Measured properties

In the laboratory, Rb (standard enthalpy of atomisation, 298 K) shows a cohesive energy of 82 kJ/mol.